Experiments find that LiNbO3 (R3c) has an elastic constant C13 of 75 GPa.